Reported measurements

Task: give the experimental result for Ba (sublimation energy).
Answer: cohesive energy 1.8863 eV per atom

Q: What cohesive energy has been measured for AlSb?
A: 3.6 eV per atom.

Q: What cohesive energy has been measured for Al2Se3?
A: 3.93 eV per atom.

Task: give the experimental result for V (0 K).
Answer: cohesive energy 5.19 eV per atom

Task: give the experimental result for La (P63/mmc, dhcp).
Answer: cohesive energy 4.4 eV per atom

Task: give the experimental result for I (heat of atomisation).
Answer: cohesive energy 1.1073 eV per atom

Task: give the experimental result for MgTe.
Answer: cohesive energy 2.86 eV per atom

Task: give the experimental result for SnO (heat of atomization of crystalline solid).
Answer: cohesive energy 4.3 eV per atom

Q: What cohesive energy has been measured for TiC?
A: 7.3 eV per atom.

Task: give the experimental result for Pt (standard sublimation enthalpy).
Answer: cohesive energy 5.77 eV per atom

Task: give the experimental result for PtS.
Answer: cohesive energy 4.83 eV per atom

Task: give the experimental result for Hf (heat of sublimation).
Answer: cohesive energy 6.34 eV per atom

Q: What cohesive energy has been measured for I2 (heat of atomization near room temperature)?
A: 1.17 eV per atom.

Task: give the experimental result for ZnS (printed per chemical bond, four bonds per atom pair).
Answer: cohesive energy 3.18 eV per atom

Task: give the experimental result for Si (Fd-3m, diamond).
Answer: cohesive energy 4.64 eV per atom

Task: give the experimental result for W2C (hexagonal, atomization energy from thermochemical data at 298 K, 298 K).
Answer: cohesive energy 8.44 eV per atom

Task: give the experimental result for I (enthalpy of atomization from standard state, 298 K).
Answer: cohesive energy 1.11 eV per atom

Task: give the experimental result for Na (Im-3m, bcc, enthalpy of sublimation).
Answer: cohesive energy 1.13 eV per atom

Q: What cohesive energy has been measured for MoSe2?
A: 4.55 eV per atom.

Task: give the experimental result for HfBr4.
Answer: cohesive energy 3.92 eV per atom

Q: What cohesive energy has been measured for Na (Im-3m, bcc)?
A: 1.13 eV per atom.

Q: What cohesive energy has been measured for GaN (P63mc, wurtzite)?
A: 4.53 eV per atom.

Q: What cohesive energy has been measured for Xe (solid, heat of sublimation)?
A: 0.16 eV per atom.

Task: give the experimental result for SiO2 (amorphous, silica glass, mean atomisation enthalpy).
Answer: cohesive energy 6.42 eV per atom

Q: What cohesive energy has been measured for In (heat of atomization)?
A: 2.51 eV per atom.

Task: give the experimental result for KAlSi3O8 (adularia, 298 K).
Answer: cohesive energy 5.8542 eV per atom

Task: give the experimental result for B2O3 (hexagonal, 0 K).
Answer: cohesive energy 6.4718 eV per atom

Q: What cohesive energy has been measured for Os (0 K)?
A: 8.17 eV per atom.

Q: What cohesive energy has been measured for Sn (α (grey tin))?
A: 3.14 eV per atom.

Task: give the experimental result for Li (bcc, sublimation energy).
Answer: cohesive energy 1.59 eV per atom

Q: What cohesive energy has been measured for C (Fd-3m, diamond)?
A: 7.37 eV per atom.

Task: give the experimental result for SnF4.
Answer: cohesive energy 3.69 eV per atom